Experiment gives Gd3Fe5O12 (Ia-3d, garnet) a Curie temperature of 564 K.
Experiments find that Fe2Cr0.98Mn0.02Al (Pm-3m, powder, B2 type, short-range order probe, below bulk value) has a Curie temperature of 378 K.
Experiment gives CePt (Cmcm, CrB type) a Curie temperature of 6 K.
Experiment gives CrTa3Se6 (approximate) a Curie temperature of 120 K.
Experiments find that Li0.5Fe1.5RhO4 has a Curie temperature of 580 K.
Experiments find that Ba5Ti3Mg2Fe12O31 has a Curie temperature of 391 K.
Experiment gives MnCr2S3.75Se0.25 (Fd-3m, spinel) a Curie temperature of 70 K.
Experiments find that Yb2Mn2O7 (Fd-3m, pyrochlore) has a Curie temperature of 38 K.
Experiments find that Tb2Sn2O7 (pyrochlore, non-collinear ordered spin ice with ferromagnetic component) has a Curie temperature of 0.87 K.
Experiment gives Au0.832Fe0.168 (re-entrant spin glass below 45 K) a Curie temperature of 165 K.
Experiments find that Fe2Cr0.98Mn0.02Al (Pm-3m, powder, B2 type) has a Curie temperature of 416 K.
Experiment gives SrCr3.2Fe8.8O19 (P63/mmc, magnetoplumbite, crystal-oriented sample, magnetization perpendicular to c, in the basal plane) a Curie temperature of 577 K.
Experiment gives Ni3Al a Curie temperature of 42 K.
Experiment gives La0.67Sr0.33MnO3 (approximate value, x about 1/3) a Curie temperature of 380 K.
Experiment gives Nd5Co21B4 a Curie temperature of 570 K.
Experiment gives Ca2FeMoO6 (monoclinic double perovskite) a Curie temperature of 365 K.
Experiments find that Pr0.7Ba0.3MnO3 (perovskite) has a Curie temperature of 190 K.
Experiments find that Ca2CoOsO6 (P21/c) has a Curie temperature of 145 K.
Experiments find that Ba2Mg2Fe28O46 (X-type hexaferrite) has a Curie temperature of 748 K.
Experiments find that GdNi5 (P6/mmm, polycrystal, CaCu5 type) has a Curie temperature of 31 K.
Experiments find that Fe82Mn8Zr10 (amorphous) has a Curie temperature of 210 K.
Experiments find that LiTbF4 (I41/a, scheelite) has a Curie temperature of 2.9 K.
Experiment gives UCu2P2 (P-3m1, CaAl2Si2 type) a Curie temperature of 217 K.
Experiments find that Sm1.5Gd0.5Fe14Co3 (R-3m, powder, Th2Zn17 type) has a Curie temperature of 723 K.
Experiments find that CoS2 (Pa-3, pyrite) has a Curie temperature of 125 K.
Experiment gives Tb0.75Y0.25Co3B2 a Curie temperature of 17 K.
Experiment gives SmOs2 a Curie temperature of 36 K.
Experiments find that Fe3C has a Curie temperature of 483 K.
Experiment gives PuAs a Curie temperature of 125 K.
Experiment gives Ga0.948Mn0.052As (film, 150 nm thick film) a Curie temperature of 45 K.
Experiments find that Cu2MnAl has a Curie temperature of 630 K.
Experiment gives Ni2MnGa (cubic Heusler, nearly stoichiometric) a Curie temperature of 376 K.